## La4NdCrTi3O15 (ceramic, microwave frequency)
Experimental results
static permittivity: 35.6